Experimental results

composition, source, Vickers hardness [kgf/mm²]
"Ta0.95W0.05 (polycrystal, HV1, strip annealed 1150 °C 35 min)", measured, 120
"Ho (hcp, 10 kg load)", measured, 46
"WC ((10-10) face, hexagonal, 50 kg load)", measured, 1300
"Ir (polycrystal, 99.93% pure, vacuum annealed 1.5 h at 2000 C, 473 K)", measured, 161
W (annealed), measured, 320
"Cu50Zr45Ag5 (amorphous, bulk metallic glass)", measured, 599
"Al2O3 (ceramic, 99.7% alumina, 1 kg load)", measured, 1377
"Hf (P63/mmc, hcp)", measured, 152
"Al2O3 (ceramic, white cutting-tool ceramic, 1 kg load, 10 s, 293 K)", measured, 2000
Fe4N (γ'), measured, 550
K2SO4 ((120) face), measured, 130
"Si3N4 (ceramic, density 3.26 g/cc)", measured, 1500
"FeAl (HV1, 1 kgf load)", measured, 470
Sr(NO3)2 ((111) face), measured, 46
"FeCoNiCrAl3Cu (polycrystal, vacuum arc-melted)", measured, 655
"Cu6Hg3As4S12 (R3, aktashite, average, 50 g load)", measured, 313